compound, source, heat capacity [J/(mol K)]
"Na3AlF6 (cryolite, 298 K)", measured, 217